Values from experiment

- AgBr (polarised along [1-10], along [110], 293 K): transverse speed of sound (experimental) 1.3 km/s
- NaCl (Fm-3m, rock salt, 293 K): transverse speed of sound (experimental) 2.7 km/s
- SiO2 (amorphous, fused quartz, hypersonic, specimen B, 318 K): transverse speed of sound (experimental) 4 km/s
- Fe2.28Mg0.63Ca0.09Al2Si3O12 (Ia-3d, garnet, displacement [1-10], along [110]): transverse speed of sound (experimental) 4.8 km/s
- Mg0.85Fe0.15SiO3 (orthopyroxene, displacement along [010], along [101]): transverse speed of sound (experimental) 4.9 km/s
- LiTaO3 (quasi-shear, polarised along [010], along [100], 293 K): transverse speed of sound (experimental) 3.4 km/s
- NaF (Fm-3m, polycrystal, rock salt): transverse speed of sound (experimental) 3.3 km/s
- Ge (long-wavelength limit, along [100]): transverse speed of sound (experimental) 3.6 km/s
- V (cubic, along [100], 298 K): transverse speed of sound (experimental) 2.7 km/s
- MgSiO3 (Pnma, perovskite (GdFeO3 type)): transverse speed of sound (experimental) 6.7 km/s
- BC2N (polycrystal, cubic, nanocrystalline): transverse speed of sound (experimental) 8.4 km/s
- Mg2GeO4 (Pnma, polycrystal, olivine structure, bulk density 4.038 g/cm3): transverse speed of sound (experimental) 4.2 km/s
- K (293 K): transverse speed of sound (experimental) 1.2 km/s
- SiC (ceramic, sintered, 773 K): transverse speed of sound (experimental) 7.5 km/s
- CsCl (Pm-3m, CsCl type, Hill average from single-crystal constants, 298 K): transverse speed of sound (experimental) 1.6 km/s
- Ir (cubic, 0 K): transverse speed of sound (experimental) 3.1 km/s
- FeCO3 (siderite, isotropic polycrystal average): transverse speed of sound (experimental) 3.6 km/s
- CaCO3 (R-3c, calcite): transverse speed of sound (experimental) 3.2 km/s
- SiC: transverse speed of sound (experimental) 7.5 km/s
- Nd3Ga5O12 (Ia-3d, garnet, cubic, Hill average of single-crystal constants, 293 K): transverse speed of sound (experimental) 3.6 km/s
- LiNbO3 (along 163° Y): transverse speed of sound (experimental) 4.6 km/s
- Ba6Yb2Al4O15 (ceramic, about 95% dense ceramic, 298 K): transverse speed of sound (experimental) 2.9 km/s
- SiO2 (quartz, isotropic average): transverse speed of sound (experimental) 4.1 km/s
- LiBaF3 (cubic, Hill average of single-crystal elastic constants, 293 K): transverse speed of sound (experimental) 3 km/s